composition & method & heat of adsorption [kcal/mol] \\
\hline
Pt ((111) face, desorption energy, for CO) & experiment & 28 \\
C (graphite, graphitized carbon black, isosteric, zero-coverage limit, for C3H8, 296.5 to 372 K) & experiment & 6.26 \\